[measured] Fe2O3 (R-3c, corundum): Vickers hardness = 1009 kgf/mm²
[measured] SiC (ceramic, hot-pressed): Vickers hardness = 2500 kgf/mm²
[measured] TiC: Vickers hardness = 3000 kgf/mm²
[measured] Al2O3 (ceramic, 99.7% alumina, 1 kg load): Vickers hardness = 1377 kgf/mm²